Measured properties

Li (polycrystal, for In, 353 to 448 K) by measurement -> activation energy of diffusion 15.87 kcal/mol